[measured] Na2CO3(H2O)7 (298 K): standard entropy = 427 J/(mol K)